Reported measurements

Experiments find that Ca3Al2(SiO4)3 (at 589 nm, grossular, cubic) has a refractive index of 1.734.

Experiment gives ZnCs2(SO4)2(H2O)6 (at 589 nm, middle principal value, 298 K) a refractive index of 1.5048.

Experiment gives Rb2Ni(SO4)2(H2O)6 (at 589 nm, middle principal value) a refractive index of 1.4967.

Experiment gives Ni3(AsO4)2(H2O)8 (at 589 nm, least principal value) a refractive index of 1.622.

Experiment gives KAlSi3O8 (at 589 nm, microcline, middle principal value) a refractive index of 1.524.

Experiment gives Cs2PtF6 (middle principal value) a refractive index of 1.573.

Experiments find that TiO2 (I41/amd, at 589 nm, anatase, single listed value) has a refractive index of 2.6.

Experiments find that NaCaB5O9(H2O)5 (P21/c, at 589 nm, probertite, least principal value) has a refractive index of 1.514.

Experiments find that CeCO3F (at 589 nm, bastnäsite, approximate, in the basal plane) has a refractive index of 1.72.

Experiment gives CaNb2O6 (at 589 nm, fersmite, natural mineral, about 6 wt% rare-earth oxides and 2 wt% TiO2, middle principal value) a refractive index of 2.08.

Experiment gives LiH2PO3 (at 435 nm, greatest principal value) a refractive index of 1.57.

Experiments find that MnF2 (at 435 nm, along c, 300 K) has a refractive index of 1.509.